Experiments find that Na2Ba4Ga2Sb6 (orthorhombic, calculated from X-ray cell) has a density of 5.3 g/cm³.
Experiments find that CaAl2Si2O8 (anorthite, typical average for mineral) has a density of 2.7 g/cm³.